Reported measurements

Researchers measured NaB(OH)4 and found that its monoclinic angle β is 111.6 °. When Mg2(CO3)(HBO3)(H2O)5 (canavesite) is measured, the monoclinic angle β is 114.9 °. When Co(VO3)2(H2O)4 is measured, the monoclinic angle β is 112.35 °. When CaB6O8(OH)4(H2O)3 (gowerite) is measured, the monoclinic angle β is 121.62 °. When CaMg2.25Al3.5Si1.25O10(OH)2 (xanthophyllite, monoclinic) is measured, the monoclinic angle β is 100 °. When Co3Rb2(P2O7)2 is measured, the monoclinic angle β is 92 °. Researchers measured Li2CrF6 (Na2SnF6 type) and found that its monoclinic angle β is 117.27 °. Researchers measured Nb2O5 (B (monoclinic), axes may be relabelled to match related structures) and found that its monoclinic angle β is 105.1 °. Researchers measured Ag2S (low-temperature, monoclinic) and found that its monoclinic angle β is 123.85 °. When CaAl2SiO6 (diopside) is measured, the monoclinic angle β is 106.12 °. When MgAl2(PO4)2(OH)2 (lazulite) is measured, the monoclinic angle β is 120.51 °. Researchers measured Sm2(SO4)3(H2O)8 and found that its monoclinic angle β is 102.8 °. Researchers measured CaTiO(SiO4) (titanite) and found that its monoclinic angle β is 113.93 °. When Ni3.4Sn4 (powder, 39 nm crystallites in ball-milled composite with oxide-coated Si) is measured, the monoclinic angle β is 103.62 °. Researchers measured Pu (alpha, simple monoclinic, 294 K) and found that its monoclinic angle β is 101.79 °. When PbCu(SeO4)(OH)2 (franksousaite) is measured, the monoclinic angle β is 102.68 °. Researchers measured Pu (β, 463 K) and found that its monoclinic angle β is 92.13 °. Researchers measured BaYYbF8 and found that its monoclinic angle β is 99.555 °. When Ni50.4Mn29.4Ga20.2 (polycrystal, 7M martensite, melt-spun fibre, ordering heat-treated, 298 K) is measured, the monoclinic angle β is 93.5 °. Researchers measured U2O5 (γ, monoclinic) and found that its monoclinic angle β is 90.49 °. When Mn5Si2O8(OH)2 (alleghanyite) is measured, the monoclinic angle β is 109.1 °. When Cr2(MoO4)3 (monoclinic, 298 K) is measured, the monoclinic angle β is 125.32 °. When Ag7PbP3S12 (monoclinic, 298 K) is measured, the monoclinic angle β is 118.68 °. When CaAl2(Al2Si2O10)(OH)2 (margarite) is measured, the monoclinic angle β is 95.5 °. When CdEr4S7 (monoclinic) is measured, the monoclinic angle β is 106 °. Researchers measured CaCrF5 (CaCrF5 type) and found that its monoclinic angle β is 115.8 °. Researchers measured Na2Ni3(OH)2(PO4)2 and found that its monoclinic angle β is 104.28 °. When Bi2GeO5 is measured, the monoclinic angle β is 90.01 °. When MgWO4 (monoclinic) is measured, the monoclinic angle β is 90.7 °. Researchers measured Mg3Si4O10(OH)2 (talc 2M1) and found that its monoclinic angle β is 99.5 °. Researchers measured (NH4)2Te(S2O3)2 (monoclinic) and found that its monoclinic angle β is 100 °. Researchers measured EuPO4 (monazite) and found that its monoclinic angle β is 103.96 °.